composition	volume thermal expansion coefficient (experimental) [10⁻⁶/K]
H2O (ice, solid (ice), 173 K)	93
Fe (α, 293 K)	36